Reported measurements

Task: give the experimental result for Pb3Sb2O8 (cubic, bindheimite type).
Answer: unit cell a = 10.64 Å

Q: What unit cell has been measured for HgS (P3121, cinnabar)?
A: a = 4.142 Å, c = 9.49 Å.

Q: What unit cell has been measured for Ni2Ge (P63/mmc, B8_1)?
A: a = 3.934 Å, c = 5.056 Å.

Q: What unit cell has been measured for NdSeF (P4/nmm, PbFCl type)?
A: c = 7.05 Å.

Task: give the experimental result for Sr3Al2As4 (monoclinic, 200 K).
Answer: unit cell a = 13.502 Å, b = 10.457 Å, c = 6.811 Å

Task: give the experimental result for Cs2KRhF6 (Fm-3m, powder, elpasolite).
Answer: unit cell a = 9.049 Å

Q: What unit cell has been measured for Li2Co(WO4)2?
A: a = 4.9 Å, b = 5.59 Å, c = 5.83 Å.

Q: What unit cell has been measured for CdI2 (β)?
A: a = 4.24 Å.

Task: give the experimental result for Sr(In0.5Re0.5)O3 (Fm-3m, (NH4)3FeF6 type).
Answer: unit cell a = 8.071 Å

Task: give the experimental result for Cs3PdF5 (P4/mbm, tetragonal).
Answer: unit cell a = 7.848 Å, c = 6.688 Å

Task: give the experimental result for Ca0.645Sr0.355C2O4(H2O) (powder, whewellite).
Answer: unit cell a = 6.396 Å, b = 14.86 Å, c = 10.367 Å

Task: give the experimental result for CsNiF3 (P63/mmc, 2H).
Answer: unit cell a = 6.24 Å, c = 5.22 Å

Task: give the experimental result for Ag1.2Hg0.8 (paraschachnerite).
Answer: unit cell a = 2.96 Å, b = 5.13 Å, c = 4.83 Å

Task: give the experimental result for WO3 (orthorhombic, 753 K).
Answer: unit cell a = 7.341 Å, b = 7.57 Å, c = 7.754 Å

Q: What unit cell has been measured for CuEuO2 (R-3m, delafossite)?
A: a = 3.632 Å, c = 17.074 Å.

Task: give the experimental result for LiTaGeO5 (sphene type).
Answer: unit cell a = 7.589 Å, b = 8.13 Å, c = 7.509 Å